Reported measurements

- TbGa2 (P6/mmm, AlB2 type): Néel temperature (lab-measured) 15 K
- Fe2O3 (R-3c, hematite, magnetic ordering temperature, well-crystallized, chemically pure): Néel temperature (lab-measured) 955 K
- BaFe2As2 (spin density wave, coincides with structural transition, approximate): Néel temperature (lab-measured) 140 K
- La0.2Sr0.8MnO3 (polycrystal, C-type, first-order transition with hysteresis): Néel temperature (lab-measured) 265 K